Reported measurements

Ti2AlC0.5N0.5 (lattice part, 298 K) was studied experimentally, and its thermal conductivity equals 12.4 W/(m K).
ZrSiO4 (ceramic, dense, fine-grained, typical value, 373 K) was studied experimentally, and its thermal conductivity equals 5.8 W/(m K).
As measured, CeFe4Sb12 (polycrystal, skutterudite, rounded value) is found to have a thermal conductivity of 1 W/(m K).
Bi2Te2.5Se0.5 (p-type, conductivity 2.0e4 S/m) was studied experimentally, and its thermal conductivity equals 1.19 W/(m K).
As measured, Sn (tetragonal, 293 K) is found to have a thermal conductivity of 62.7 W/(m K).
Ce (300 K) was studied experimentally, and its thermal conductivity equals 11.7 W/(m K).
Mg2SiO4 (ceramic, forsterite, 4-12% porosity, 373 K) was studied experimentally, and its thermal conductivity equals 4.2 W/(m K).
Nb0.705Sn0.295 (vapour-deposited strip, superconducting state, 10 K) was studied experimentally, and its thermal conductivity equals 0.6 W/(m K).